Values from experiment

In the laboratory, Ta (high-temperature value, from half the Debye temperature up to it, calorimetric) shows a Debye temperature of 230 K.

In the laboratory, TaC0.95 (calorimetric) shows a Debye temperature of 489 K.

According to lab measurements, Fe0.9716V0.0284 (minor C, Si, Mn, 0.27% Ni impurities, elastic, 298 K) has a Debye temperature of 463 K.

In the laboratory, Mg shows a Debye temperature of 410 K.

In the laboratory, Cr (moderate-temperature value) shows a Debye temperature of 460 K.

According to lab measurements, K (average over temperature range, calorimetric) has a Debye temperature of 99 K.

According to lab measurements, Nb2PdS5 (polycrystal, nominal composition, Pd content may deviate, calorimetric) has a Debye temperature of 251.7 K.

In the laboratory, TaSi2 (from fit to resistivity curve, along [10-10], resistivity) shows a Debye temperature of 375 K.

In the laboratory, Rh (low-temperature limit where available, calorimetric) shows a Debye temperature of 480 K.

In the laboratory, Na (fitted to heat capacity curve, calorimetric) shows a Debye temperature of 172 K.

According to lab measurements, Ni (Fm-3m, fcc, 298 K) has a Debye temperature of 425 K.

In the laboratory, Os (measured at about half the Debye temperature) shows a Debye temperature of 500 K.

According to lab measurements, CuI has a Debye temperature of 181 K.

According to lab measurements, Al (from fit over 20-300 K, resistivity) has a Debye temperature of 421.3 K.

In the laboratory, VO2 shows a Debye temperature of 750 K.

According to lab measurements, Pd (low-temperature limit, calorimetric, 0 K) has a Debye temperature of 280 K.

In the laboratory, LiCl (low-temperature T^3 limit, calorimetric) shows a Debye temperature of 422 K.

In the laboratory, TlCl shows a Debye temperature of 126 K.

In the laboratory, IrSb3 (skutterudite) shows a Debye temperature of 303 K.

According to lab measurements, Cu (Fm-3m, fcc) has a Debye temperature of 330 K.

According to lab measurements, Al (measured at about half the Debye temperature) has a Debye temperature of 428 K.

According to lab measurements, Bi has a Debye temperature of 119.15 K.

In the laboratory, Al (from elastic constants extrapolated to 0 K, elastic, 0 K) shows a Debye temperature of 430.5 K.

In the laboratory, Si (Debye fit to heat capacity where Cv is about half the Dulong-Petit value, calorimetric) shows a Debye temperature of 625 K.